Experiment gives UO2(NO3)2(H2O)6 (at 589 nm, orthorhombic, middle principal value) a refractive index of 1.5.
Experiments find that SiO2 (quartz (rock crystal), least principal value) has a refractive index of 1.5.
Experiment gives Ba2(AlO2)4(SiO2)6(H2O)8 (at 589 nm, edingtonite, least principal value) a refractive index of 1.5.
Experiments find that Ca2Mn7Si10O28(OH)2(H2O)5 (P-1, at 589 nm, inesite, least principal value) has a refractive index of 1.6.
Experiment gives LaSr(CO3)2(OH)(H2O) (Pnma, at 589 nm, ancylite-(La), natural mineral, part Ce for La, greatest principal value) a refractive index of 1.7.
Experiment gives Pd (at 590 nm) a refractive index of 1.7.
Experiment gives Fe3(OH)2(PO4)2(H2O)8 (at 589 nm, middle principal value) a refractive index of 1.7.
Experiment gives LiNbO3 (at 1000 nm, in the basal plane) a refractive index of 2.2.
Experiment gives Ca(VO)2(PO4)2(H2O)5 (at 589 nm, sincosite, approximate, along c) a refractive index of 1.7.
Experiment gives Sr2(B5O8(OH))2B(OH)3(H2O) (Cc, at 589 nm, veatchite, greatest principal value) a refractive index of 1.6.
Experiments find that InP (at 746.9 nm, 740 K) has a refractive index of 3.5.
Experiment gives TlBr (at 750 nm) a refractive index of 2.4.